Laboratory data

- CaF2 (anion vacancy, for F): vacancy migration energy (experimental) 13 kcal/mol
- CsCl (cation vacancy, for Cs): vacancy migration energy (experimental) 14 kcal/mol